Measurements on Ni3Sn4 (296 K) yield a Young's modulus of 141 GPa.